Measured properties

composition & method & isomer shift [mm/s] \\
\hline
H3Fe(CN)6 (against sodium nitroprusside, for Fe) & experiment & 0.2 \\
Ba0.15La0.85CoO3 (relative to Fe metal; low-energy line, low-spin trivalent and tetravalent sites, for Fe, 405 K) & experiment & 0.25 \\
AuIn2 (against 197Au in Pt source, for Au) & experiment & 3.5 \\
Fe2O3 (maghemite, relative to Fe metal; 503 kOe component, for Fe, 300 K) & experiment & 0.39 \\
NiH0.7 (relative to Fe in pure Ni; dilute 57Co source in the hydride, for Fe, 77 K) & experiment & 0.44 \\
Na3Fe(CN)5NH3(H2O) (centre shift relative to sodium nitroprusside, low-spin Fe(II), for Fe, 298 K) & experiment & 0.26 \\
K2FeO4 (relative to alpha-Fe, for Fe, 298 K) & experiment & -0.89 \\
Fe2O3 (γ, relative to metallic iron, octahedral Fe3+, for Fe, 298 K) & experiment & 0.4 \\
Fe2O3 (γ (maghemite), centre shift vs Fe, octahedral Fe3+, for Fe, 298 K) & experiment & 0.37 \\
Fe3S4 (greigite, against alpha-Fe; tetrahedral Fe(III) site, for Fe, 300 K) & experiment & 0.28 \\
FeOOH (Pnma, goethite, relative to alpha-Fe, natural iron ore, for Fe, 298 K) & experiment & 0.37 \\
Fe7Si8O22(OH)2 (grunerite, relative to Fe foil, Fe2+ at M(4), for Fe, 77 K) & experiment & 1.2 \\
Sm2Fe17N2.61 (powder, 6c site, against α-Fe at room temperature, for Fe, 85 K) & experiment & 0.26 \\
Sn0.33NbS2 (relative to BaSnO3, for Sn, 300 K) & experiment & 3.8 \\
KICl2(H2O) (127I, relative to ZnTe, for I) & experiment & -0.58 \\
(Al0.98Fe0.02)2SiO5 (kyanite, against Fe metal; octahedral Fe3+, for Fe, 298 K) & experiment & 0.38 \\
AuF3 (relative to Au/Pt source at 4.2 K, for Au, 4.2 K) & experiment & -1.1 \\
ZnFe2O4 (Fd-3m, spinel, centre shift including second-order Doppler shift, relative to wurtzite ZnO, A site, for Zn) & experiment & -0.0057 \\
Ni (dilute Au impurity in host (197Pt-doped), relative to Au metal, for Au, 4.2 K) & experiment & 4.7 \\
Fe9(PO4)O8 (Fe(3) octahedral Fe(II), relative to α-iron, fit models I and II, for Fe, 292 K) & experiment & 1.1 \\
Pb3.5FeSn4Sb2S13.5 (incaite, against SnO2; Sn2+, for Sn, 298 K) & experiment & 3.3 \\
YbB6 (against TmAl2, 170Yb, for Yb, 4.2 K) & experiment & -0.26 \\
NaVTeO5 (against Cu-matrix source at 80 K, for Te, 80 K) & experiment & 0.63 \\
Ba0.4La0.6CoO3 (relative to Fe metal; high-energy line, high-spin trivalent site, for Fe, 577 K) & experiment & 0.3 \\
FeN0.098 (austenite (fcc), vs α-Fe at RT; Fe with 2 N neighbours; random-structure fit, for Fe) & experiment & 0.3 \\
Fe0.861Mn0.139 (polycrystal, bcc, relative to alpha-Fe; Fe with 1 Mn nearest neighbour, for Fe, 298 K) & experiment & -0.002 \\
Fe9O3(Si6O17)(OH)5 (P21/c, deerite, vs alpha-Fe; Fe2+ doublet with splitting 2.79; natural sample, minor Mg, Al, for Fe, 77 K) & experiment & 1.3 \\
Y3Fe5O12 (garnet, against 310 stainless steel; tetrahedral site, for Fe, 298 K) & experiment & 0.26 \\
(Mg0.13Fe0.87)3Si2O5(OH)4 (lizardite, against Fe metal; octahedral Fe3+, 18% of area, for Fe, 298 K) & experiment & 0.36 \\
SnCl2(H2O) (relative to SnO2; center shift, for Sn, 77 K) & experiment & 3.9 \\
Mg2Sn (119Sn, against BaSnO3 at 77 K, for Sn) & experiment & 1.9 \\
Sn0.5NbSe2 (against BaSnO3, for Sn, 300 K) & experiment & 3.8 \\